{"formula": "K", "source": "measured", "unit cell": "a = 5.225 Å"}
{"formula": "Na2CaAl4Si8O24(H2O)16 (Fd-3m, faujasite)", "source": "measured", "unit cell": "a = 24.74 Å"}